Values from experiment

AlN (substrate material, 373 K) | experimental | thermal conductivity 203 W/(m K)
CaMnO3 (Pnma, orthorhombic perovskite, undoped, approximate) | experimental | thermal conductivity 3.5 W/(m K)
Zn (200 K) | experimental | thermal conductivity 123 W/(m K)
Be (100 K) | experimental | thermal conductivity 990 W/(m K)
H2O (ice, 249 K) | experimental | thermal conductivity 2.21 W/(m K)
Co (polycrystal, 100 K) | experimental | thermal conductivity 168 W/(m K)
Si3N4 (ceramic, high-conductivity grade, 373 K) | experimental | thermal conductivity 80 W/(m K)
ThO2 (cubic, 1273 K) | experimental | thermal conductivity 3 W/(m K)
W | experimental | thermal conductivity 166 W/(m K)
Ag (298 K) | experimental | thermal conductivity 426.6 W/(m K)
AgSbTe2 (Fm-3m, rock-salt, disordered Ag/Sb) | experimental | thermal conductivity 0.63 W/(m K)
Al2O3 (ceramic, 1273 K) | experimental | thermal conductivity 6.2 W/(m K)
Sr1.6K0.4FeMoO6 (perovskite, 1250 K) | experimental | thermal conductivity 3.1 W/(m K)
B4C (293 K) | experimental | thermal conductivity 28.9 W/(m K)
MgO (1523 K) | experimental | thermal conductivity 5.44 W/(m K)
Pt0.95Ir0.05 (273 K) | experimental | thermal conductivity 42 W/(m K)
Ni3Al (500 K) | experimental | thermal conductivity 35.13 W/(m K)
TiC (ceramic, 373 K) | experimental | thermal conductivity 32 W/(m K)
ZrSiO4 (I41/amd, ceramic, zircon, 373 K) | experimental | thermal conductivity 5.8 W/(m K)
Ca (polycrystal, 99% pure, 200 K) | experimental | thermal conductivity 189 W/(m K)
Sn (at STP) | experimental | thermal conductivity 64 W/(m K)
CaF2 (Fm-3m, fluorite, 300 K) | experimental | thermal conductivity 9.7 W/(m K)
SiO2 (amorphous, 298 K) | experimental | thermal conductivity 1.6 W/(m K)
V (Im-3m, A2) | experimental | thermal conductivity 31.5 W/(m K)
Ta (Im-3m, bcc, 300 K) | experimental | thermal conductivity 57.5 W/(m K)
Ti (P63/mmc, α, hexagonal close-packed, 298 K) | experimental | thermal conductivity 22.064 W/(m K)
Bi2Te3 (rhombohedral) | experimental | thermal conductivity 1.37 W/(m K)
Al2O3 (polycrystal, 600 K) | experimental | thermal conductivity 15.8 W/(m K)
BeO (ceramic, 99.0% BeO, 0.5% Al2O3, 0.5% MgO, density 2.94 g/cm3, 298 K) | experimental | thermal conductivity 193.2 W/(m K)
PbTe (n-type doped, total, maximum literature value, 298 K) | experimental | thermal conductivity 3.1 W/(m K)
K (solid at melting point, 337 K) | experimental | thermal conductivity 98.5 W/(m K)
Pb0.98Ga0.02Te0.9Se0.1 (polycrystal, lattice part (including bipolar), electronic part subtracted, 298 K) | experimental | thermal conductivity 1 W/(m K)